According to lab measurements, Ge (historical 1886 measurement) has a heat capacity of 22.5 J/(mol K).
In the laboratory, Sm (298 K) shows a heat capacity of 29.6 J/(mol K).
According to lab measurements, RbCl (298 K) has a heat capacity of 51.5 J/(mol K).
In the laboratory, CoBr2 (298.15 K) shows a heat capacity of 74.31 J/(mol K).
In the laboratory, MoSi2 (97.8% MoSi2, with Fe2O3 impurity, 303 K) shows a heat capacity of 64.86 J/(mol K).
According to lab measurements, Fe(OH)3 (298 K) has a heat capacity of 101.7 J/(mol K).
According to lab measurements, Zr(SO4)2 (298 K) has a heat capacity of 172 J/(mol K).
According to lab measurements, ZrSiO4 (298 K) has a heat capacity of 98.8 J/(mol K).
In the laboratory, C (P63/mmc, graphite, 298 K) shows a heat capacity of 8.517 J/(mol K).
According to lab measurements, CdI2 (298.24 K) has a heat capacity of 79.74 J/(mol K).
In the laboratory, Mn shows a heat capacity of 25.5 J/(mol K).
In the laboratory, MnF2 (298 K) shows a heat capacity of 67 J/(mol K).
In the laboratory, NH4NO3 (solid, 298 K) shows a heat capacity of 139 J/(mol K).
According to lab measurements, CdTe (zincblende, 298 K) has a heat capacity of 50 J/(mol K).
According to lab measurements, Na (273 K) has a heat capacity of 27.1 J/(mol K).
In the laboratory, K (298.15 K) shows a heat capacity of 29.58 J/(mol K).
In the laboratory, Na2SO4 (298 K) shows a heat capacity of 131.63 J/(mol K).
In the laboratory, P (black, 298.15 K) shows a heat capacity of 21.547 J/(mol K).
According to lab measurements, Al (273 K) has a heat capacity of 25.1 J/(mol K).
According to lab measurements, CaMg(CO3)2 (dolomite, 298 K) has a heat capacity of 171 J/(mol K).
In the laboratory, Li (mean over range, 273 to 373 K) shows a heat capacity of 24.41 J/(mol K).
In the laboratory, Sb (mean over range, 273 to 373 K) shows a heat capacity of 25.4 J/(mol K).
In the laboratory, CaO (Fm-3m, lime, 298 K) shows a heat capacity of 42.05 J/(mol K).
According to lab measurements, La (300 K) has a heat capacity of 26.3 J/(mol K).
According to lab measurements, Ni (electroformed) has a heat capacity of 27 J/(mol K).
In the laboratory, ZnSiO3 (298 K) shows a heat capacity of 84.762 J/(mol K).
In the laboratory, Si (film, LPCVD polycrystalline, 298 K) shows a heat capacity of 19.72 J/(mol K).
According to lab measurements, Sb (gray, 298 K) has a heat capacity of 25.2 J/(mol K).
According to lab measurements, NaUO3 (298.15 K) has a heat capacity of 108.87 J/(mol K).
According to lab measurements, NbC0.88 (Fm-3m, B1, disordered carbon vacancies, 300 K) has a heat capacity of 34.81 J/(mol K).
According to lab measurements, CuSO4(H2O)5 (P-1, chalcanthite, 298.15 K) has a heat capacity of 281.2 J/(mol K).
In the laboratory, CaAl2Si2O8 (anorthite, 298 K) shows a heat capacity of 211.1 J/(mol K).